Reported measurements

compound & method & diffusion coefficient [cm²/s] \\
\hline
CdSe (interdiffusion, metal saturated, extrapolated to pure compound, for Hg, 823 K) & experiment & 1e-11 \\
Bi2Ga4O9 (Pbam, powder, 18O tracer, mean crystal radius 137 nm, for O, 1073 K) & experiment & 4.8e-17 \\
Fe (austenite, 5 at% C, for C, 1401 K) & experiment & 1.9e-06 \\
Ni0.857Fe2.143O4 (spinel, self-diffusion, in air, for Ni, 1593 K) & experiment & 1.9e-10 \\
Fe (α, for C, 373 K) & experiment & 3.3e-14 \\
Sn (β, for Sn, along a, 483.85 K) & experiment & 9.3e-11 \\
Na (solid at melting point, for Na, 371 K) & experiment & 1.64e-07 \\
Se (polycrystal, for Hg, 298 K) & experiment & 8e-13 \\
Fe (chemical diffusion from pure Al, for Al, 1323 K) & experiment & 2e-08 \\
MoSi2 (film, volume diffusion, for B, 1333 K) & experiment & 8e-13 \\
Nb (α, for H, 483 K) & experiment & 3.5e-05 \\
AgI (interdiffusion, about 5 mol% concentration difference, for Li, 473 K) & experiment & 4.5e-06 \\
FeO (self-diffusion, at 1.013e-10 hPa O2, for Fe, 1273 K) & experiment & 1.7e-07 \\
Si (extrinsic n-type, doped with 1e20 P per cm3, for Fe, 973 K) & experiment & 4e-11 \\
Fe (ferrite, ferrite lamellae in Cr pearlitic steel, approximate, cementite assumed perfect sink, for Cr, 870 K) & experiment & 4.8e-15 \\
GaAs (deep low-concentration branch, for Au, 1298 K) & experiment & 2e-07 \\
Si (for Fe, 1073 K) & experiment & 2e-07 \\
Li2SO4 (fcc high-temperature phase (I), for Zn, 1023 K) & experiment & 2.2e-06 \\
Cu0.345Zn0.655 (I-43m, γ, D8_2 cubic, 65.3-65.7 at% Zn, from interdiffusion and marker movement, for Cu, 648 K) & experiment & 1.4e-09 \\
Fe0.99Ni0.01 (α, chemical interdiffusion, for Ni, 1073 K) & experiment & 2.75e-12 \\
AgBr (0.6-1 mol% Cd, for Cd, 522 K) & experiment & 2.6e-08 \\
Au0.42Cu0.58 (partial (intrinsic) coefficient in chemical gradient, for Au, 1043 K) & experiment & 4.41e-10 \\
Ti0.9908Ni0.0092 (Im-3m, β, for Ti, 1184.15 K) & experiment & 7.89e-10 \\
FeO (polycrystal, tracer, O/Fe = 1.087, H2O-H2 atmosphere, for Fe, 1256 K) & experiment & 7e-08 \\